Laboratory data

As measured, AgGaS2 is found to have an elastic constant C44 of 24.1 GPa.
BaF2 (adiabatic, 300 K) was studied experimentally, and its elastic constant C44 equals 25.4 GPa.
As measured, CaCO3 (aragonite) is found to have an elastic constant C44 of 41.2 GPa.
CoO (cubic, 298 K) was studied experimentally, and its elastic constant C44 equals 82.4 GPa.
As measured, Ge (300 K) is found to have an elastic constant C44 of 67.7 GPa.
As measured, Mo (adiabatic, 500 K) is found to have an elastic constant C44 of 104.7 GPa.
Mo (bcc, listed beside 0 K calculations) was studied experimentally, and its elastic constant C44 equals 108.9 GPa.
ZnS (cubic, 298 K) was studied experimentally, and its elastic constant C44 equals 41.2 GPa.
As measured, Zr0.9021Mo0.0979 (Im-3m, bcc, 300 K) is found to have an elastic constant C44 of 36.7 GPa.
Mg2Ge was studied experimentally, and its elastic constant C44 equals 46.5 GPa.
As measured, Ag (fcc, adiabatic, 298 K) is found to have an elastic constant C44 of 45.4 GPa.
As measured, Au (extrapolated to 0 K, 0 K) is found to have an elastic constant C44 of 45.4 GPa.
As measured, Bi (trigonal, 293 K) is found to have an elastic constant C44 of 10.8 GPa.
As measured, KCl (303 K) is found to have an elastic constant C44 of 5.9 GPa.
CaCO3 (R-3c, calcite, 300 K) was studied experimentally, and its elastic constant C44 equals 32.69 GPa.
As measured, C (P63/mmc, graphite, basal-plane shear modulus) is found to have an elastic constant C44 of 3.9 GPa.
As measured, Ag (298 K) is found to have an elastic constant C44 of 45.4 GPa.
As measured, RbH2PO4 is found to have an elastic constant C44 of 10.6 GPa.
As measured, Ni2SiO4 (olivine, 298 K) is found to have an elastic constant C44 of 71 GPa.
As measured, Sn (tetragonal, 298 K) is found to have an elastic constant C44 of 21.9 GPa.
As measured, Cu (300 K) is found to have an elastic constant C44 of 75 GPa.
As measured, RbBr is found to have an elastic constant C44 of 3.85 GPa.
As measured, Mg0.9865In0.0135 (P63/mmc, hcp, adiabatic, 298 K) is found to have an elastic constant C44 of 16.25 GPa.
As measured, KH2PO4 (tetragonal) is found to have an elastic constant C44 of 12.8 GPa.
Ir (298 K) was studied experimentally, and its elastic constant C44 equals 268.82 GPa.
Al (77 K) was studied experimentally, and its elastic constant C44 equals 30.6 GPa.
MgSiO3 (ilmenite) was studied experimentally, and its elastic constant C44 equals 106 GPa.
BaTiO3 (4mm) was studied experimentally, and its elastic constant C44 equals 54.3 GPa.
MnO (298 K) was studied experimentally, and its elastic constant C44 equals 79 GPa.
As measured, LiF (cubic) is found to have an elastic constant C44 of 63.6 GPa.
As measured, Ta (Im-3m, bcc) is found to have an elastic constant C44 of 83 GPa.
CdSe (P63mc, wurtzite) was studied experimentally, and its elastic constant C44 equals 13.2 GPa.